The forbidden gap is 6.5 eV for YAG (Y3Al5O12), 3.4 eV for niobium pentoxide, 2.08 eV for ferrous niobate and 5.95 eV for gadolinium oxyorthosilicate (Gd2SiO5).